By experiment, one obtains for BiCr0.7Ga0.3O3 (perovskite) a Néel temperature of 63 K.
Measurements on KMnF3 (distorted cubic perovskite) yield a Néel temperature of 88.3 K.
Measurements on YMn2Ge2 (I4/mmm, polycrystal, ThCr2Si2 type, at 0.05 GPa) yield a Néel temperature of 432 K.
By experiment, one obtains for GdRh2Si2 (I4/mmm, ThCr2Si2 type) a Néel temperature of 107 K.
By experiment, one obtains for K2Mn0.977Fe0.023F4 a Néel temperature of 40.2 K.
By experiment, one obtains for NdRu2Si2 (I4/mmm, ThCr2Si2 type, onset of sine-modulated order; ferromagnetic below 10 K) a Néel temperature of 26 K.
By experiment, one obtains for YbP a Néel temperature of 0.4 K.
By experiment, one obtains for ErPdSn (Pnma, TiNiSi type) a Néel temperature of 5.6 K.